Q: What Young's modulus has been measured for BN (ceramic, hexagonal, hot-pressed, perpendicular to pressing, 623 K)?
A: 22.06 GPa.

Q: What Young's modulus has been measured for Dy (P63/mmc, hcp)?
A: 63.1 GPa.

Q: What Young's modulus has been measured for Gd2O3 (293 K)?
A: 124 GPa.

Task: give the experimental result for SiO2 (α-quartz, along c).
Answer: Young's modulus 105 GPa

Task: give the experimental result for SiC (α, particles).
Answer: Young's modulus 440 GPa

Task: give the experimental result for Ti3Al (α2, ordered hexagonal close packed).
Answer: Young's modulus 144.7 GPa

Task: give the experimental result for Pb (polycrystal, fcc).
Answer: Young's modulus 24.23 GPa

Q: What Young's modulus has been measured for LiF (Fm-3m)?
A: 110 GPa.